Q: What volume thermal expansion coefficient has been measured for C (diamond, 313 K)?
A: 3.54 10⁻⁶/K.

Q: What volume thermal expansion coefficient has been measured for Mn3Al2(SiO4)3 (garnet, 1073 K)?
A: 34 10⁻⁶/K.

Task: give the experimental result for MnTe (P63/mmc, α, NiAs type, peak value near Néel temperature, 300 K).
Answer: volume thermal expansion coefficient 108 10⁻⁶/K

Q: What volume thermal expansion coefficient has been measured for Fe3O4 (magnetite, 293 to 843 K)?
A: 20.6 10⁻⁶/K.

Q: What volume thermal expansion coefficient has been measured for Al2SiO5 (andalusite, 293 K)?
A: 16 10⁻⁶/K.

Q: What volume thermal expansion coefficient has been measured for CsCl?
A: 140 10⁻⁶/K.

Q: What volume thermal expansion coefficient has been measured for MgSiO3 (Pbcn, protoenstatite)?
A: 40 10⁻⁶/K.

Q: What volume thermal expansion coefficient has been measured for HfW2O8 (cubic, from lattice parameter, 299 K)?
A: -23.9 10⁻⁶/K.

Task: give the experimental result for CrO3 (Ama2, orthorhombic, 195 to 298 K).
Answer: volume thermal expansion coefficient 170 10⁻⁶/K

Task: give the experimental result for Pd (fcc).
Answer: volume thermal expansion coefficient 34.5 10⁻⁶/K

Task: give the experimental result for Yb2O3 (Ia-3, Mn2O3 type, 298 K).
Answer: volume thermal expansion coefficient 19.5 10⁻⁶/K

Task: give the experimental result for MgSiO3 (P21/c, low clinoenstatite, 300 K).
Answer: volume thermal expansion coefficient 25 10⁻⁶/K

Task: give the experimental result for Al0.5Ga0.5PO4 (C2221, low cristobalite, orthorhombic, mean below transition to cubic phase).
Answer: volume thermal expansion coefficient 71.9 10⁻⁶/K

Q: What volume thermal expansion coefficient has been measured for FeO (298 K)?
A: 37.5 10⁻⁶/K.

Task: give the experimental result for NaAlSi2O6 (jadeite, 297 to 1073 K).
Answer: volume thermal expansion coefficient 24.7 10⁻⁶/K

Task: give the experimental result for LiI(H2O)3 (194 to 273 K).
Answer: volume thermal expansion coefficient 167 10⁻⁶/K

Task: give the experimental result for V2O3 (R-3c, α-Al2O3 type (trigonal), 298 K).
Answer: volume thermal expansion coefficient 31.8 10⁻⁶/K

Task: give the experimental result for Fe2O3 (R-3c, hematite, 600 K).
Answer: volume thermal expansion coefficient 34.56 10⁻⁶/K

Q: What volume thermal expansion coefficient has been measured for MgO (Fm-3m, periclase, 800 K)?
A: 42.6 10⁻⁶/K.

Task: give the experimental result for (NH4)2HPO4 (82 to 290 K).
Answer: volume thermal expansion coefficient 160 10⁻⁶/K

Q: What volume thermal expansion coefficient has been measured for Al0.8Ga0.2PO4 (F-43m, high cristobalite, cubic, above transition at 273 C)?
A: 12.3 10⁻⁶/K.

Task: give the experimental result for TiO2 (P42/mnm, rutile, 273 to 373 K).
Answer: volume thermal expansion coefficient 23.4 10⁻⁶/K

Task: give the experimental result for Pt (three times linear coefficient).
Answer: volume thermal expansion coefficient 27 10⁻⁶/K

Q: What volume thermal expansion coefficient has been measured for Al2O3 (R-3c, corundum)?
A: 17 10⁻⁶/K.

Task: give the experimental result for NaAlSi2O6 (clinopyroxene, 300 K).
Answer: volume thermal expansion coefficient 24.72 10⁻⁶/K

Q: What volume thermal expansion coefficient has been measured for LiI(H2O)3 (P63/mmc, hexagonal (H4_18), 194 to 273 K)?
A: 167 10⁻⁶/K.

Q: What volume thermal expansion coefficient has been measured for (NH4)3PO4 (78 to 195 K)?
A: 220 10⁻⁶/K.

Task: give the experimental result for NaI (Fm-3m, NaCl type, 303 to 348 K).
Answer: volume thermal expansion coefficient 145 10⁻⁶/K

Task: give the experimental result for Ca2SiO4 (β, 300 K).
Answer: volume thermal expansion coefficient 31.4 10⁻⁶/K

Task: give the experimental result for Al2O3 (R-3c, corundum, 293 to 2298 K).
Answer: volume thermal expansion coefficient 23 10⁻⁶/K

Task: give the experimental result for NaBr (mean over range, 194 to 273 K).
Answer: volume thermal expansion coefficient 119 10⁻⁶/K

Task: give the experimental result for CaCO3 (R-3c, calcite, 298 K).
Answer: volume thermal expansion coefficient 16.52 10⁻⁶/K